{"formula": "Cu (for Zn, 873 K)", "source": "experimental", "diffusion coefficient [cm²/s]": 1.4e-12}
{"formula": "Cu0.72Zn0.28 (α, intrinsic diffusivity in concentration gradient, for Zn, 1163 K)", "source": "experimental", "diffusion coefficient [cm²/s]": 6.3e-08}
{"formula": "Ag0.95Cd0.05 (for Cd, 1073 K)", "source": "experimental", "diffusion coefficient [cm²/s]": 1.3e-09}
{"formula": "Ti0.8839Mo0.1161 (bcc, impurity diffusion, for Zr, 1373 K)", "source": "experimental", "diffusion coefficient [cm²/s]": 1.39e-09}